UCu2Ge2 is a metal (E_g = 0 eV). How wide is the band gap in CuLaPbS3? It's approximately 1.5 eV.